composition	melting point (measured) [°C]
CuInGeSe4 (incongruent)	810
CaMgSiO4 (monticellite, incongruent)	1500
PbGd2Te4 (incongruent)	1100
Te2F10O2	-39
K3CrF6 (α)	1270
AlBr3 (P21/c, monoclinic)	98
FeO (Fm-3m, NaCl type)	1370
NaAlSi3O8 (plagioclase (albite))	1120